Laboratory data

Q: What unit cell has been measured for CsAlSiO4 (Icmm type)?
A: b = 5.435 Å.

Task: give the experimental result for Hg0.8Mn0.2Ba2CuO4.2.
Answer: unit cell a = 3.89 Å, c = 9.343 Å

Task: give the experimental result for Nd2CuO4 (I4/mmm, Nd2CuO4 type).
Answer: unit cell a = 3.945 Å, c = 12.171 Å

Q: What unit cell has been measured for Be2GeO4 (R-3)?
A: a = 12.77 Å, c = 8.41 Å.

Q: What unit cell has been measured for Zr7Ni10 (orthorhombic)?
A: a = 12.386 Å.

Task: give the experimental result for FeV2O4 (Fd-3m, spinel).
Answer: unit cell a = 8.439 Å

Q: What unit cell has been measured for Ag2CdSnS4 (orthorhombic)?
A: c = 6.695 Å.

Q: What unit cell has been measured for SiC (α, 298 K)?
A: a = 3.082 Å, c = 15.12 Å.

Q: What unit cell has been measured for TbSb (Fm-3m, NaCl type)?
A: a = 6.18 Å.

Q: What unit cell has been measured for CeGa2 (P6/mmm, C32)?
A: a = 4.321 Å, c = 4.32 Å.

Q: What unit cell has been measured for RbHSeO4 (II, 395.64 K)?
A: a = 19.465 Å, b = 4.631 Å, c = 7.611 Å.

Q: What unit cell has been measured for Fe2C (monoclinic)?
A: a = 2.794 Å, b = 2.794 Å, c = 4.36 Å.

Q: What unit cell has been measured for Fe1.01Te0.5Se0.5 (P4/nmm, polycrystal, tetragonal PbO-type, arc-melted, nominal composition, Fe impurity present)?
A: a = 3.8 Å, c = 6.02 Å.

Task: give the experimental result for Mg2La (Fd-3m, Cu2Mg type).
Answer: unit cell a = 8.801 Å

Task: give the experimental result for PmF3 (hexagonal, small hexagonal subcell).
Answer: unit cell a = 4.024 Å

Task: give the experimental result for Si5.51Al0.49O0.49N7.51 (ceramic, β-SiAlON, phase in hot-pressed SiAlON/BAS ceramic, z from source).
Answer: unit cell a = 7.615 Å, c = 2.921 Å

Q: What unit cell has been measured for Ge (Fd-3m, diamond, 99.9% purity, 1113 K)?
A: a = 5.681 Å.

Task: give the experimental result for Mg2Ga (hexagonal).
Answer: unit cell a = 7.794 Å, c = 6.893 Å

Task: give the experimental result for MgSiO3 (enstatite).
Answer: unit cell a = 18.22 Å, b = 8.83 Å, c = 5.19 Å

Q: What unit cell has been measured for Sr2FeMoO6 (double perovskite)?
A: a = 5.57 Å.

Q: What unit cell has been measured for LaNiO3 (film, perovskite, approximate, pseudocubic perovskite subcell)?
A: a = 3.84 Å.

Q: What unit cell has been measured for Pb3(CO3)2(OH)2 (P31m, hydrocerussite)?
A: a = 9.106 Å.

Task: give the experimental result for Sn (Fd-3m, diamond cubic).
Answer: unit cell a = 6.493 Å

Task: give the experimental result for AlAs (cubic).
Answer: unit cell a = 5.63 Å

Task: give the experimental result for CrOCl (FeOCl type).
Answer: unit cell a = 3.88 Å, c = 3.2 Å

Task: give the experimental result for Mg5Si8O20(OH)2(H2O)8 (palygorskite, monoclinic).
Answer: unit cell a = 13.27 Å, b = 17.868 Å, c = 5.279 Å

Q: What unit cell has been measured for BaNd2Al2B12O25 (P-62m, hexagonal)?
A: a = 4.566 Å, c = 24.92 Å.

Q: What unit cell has been measured for AlCu (η2)?
A: a = 12.066 Å, b = 4.105 Å, c = 6.913 Å.

Task: give the experimental result for Eu0.556Mg0.67Al10.33O17 (β''-Al2O3).
Answer: unit cell a = 5.627 Å, c = 33.19 Å

Q: What unit cell has been measured for CuSm3SnS7 (hexagonal)?
A: c = 6.08 Å.

Task: give the experimental result for GdAl3 (P63/mmc, Ni3Sn type).
Answer: unit cell a = 6.31 Å

Q: What unit cell has been measured for K6Mo8O26F2(H2O)6 (triclinic cell)?
A: a = 10.497 Å, b = 10.403 Å, c = 8.001 Å.